Measurements on Fe (γ, for H, 1273 K) yield a diffusion coefficient of 0.00019 cm²/s.
Measurements on Cr2O3 (film, bulk diffusion in oxide grown on Ni-Cr alloy, for Y, 1273 K) yield a diffusion coefficient of 2.4e-17 cm²/s.
By experiment, one obtains for Pu0.9Zr0.1 (polycrystal, for Pu, 923 K) a diffusion coefficient of 1.05e-07 cm²/s.
By experiment, one obtains for H0.042Nb2O5 (film, chemical diffusion coefficient, for H) a diffusion coefficient of 3.6e-08 cm²/s.
Measurements on Cu (for Mn, 1342.4 K) yield a diffusion coefficient of 1.49e-08 cm²/s.
By experiment, one obtains for MnO2 (for H, 298 K) a diffusion coefficient of 6e-10 cm²/s.
By experiment, one obtains for MgO (polycrystal, undoped, oxygen fugacity about 1e4 Pa, for Mg, 1623 K) a diffusion coefficient of 3.6e-13 cm²/s.
By experiment, one obtains for Si (for Si, 1250 K) a diffusion coefficient of 3.8e-17 cm²/s.
By experiment, one obtains for Pd0.36Au0.42Ag0.22 (partial (direct) coefficient in ternary alloy, Pd as dependent component, for Au, 898 K) a diffusion coefficient of 1.85e-13 cm²/s.
Measurements on Ag0.934Sn0.066 (polycrystal, for Ag, 989 K) yield a diffusion coefficient of 5.01e-10 cm²/s.
By experiment, one obtains for Cu0.97Al0.03 (Cu-Al solid solution, 3 at.% Al, for Al, 973 K) a diffusion coefficient of 5e-11 cm²/s.
Measurements on Zn13.1Cd3.5Ag83.4 (ternary interdiffusion, main coefficient, Ag as solvent, solvent-fixed frame, for Cd, 873 K) yield a diffusion coefficient of 1.2e-10 cm²/s.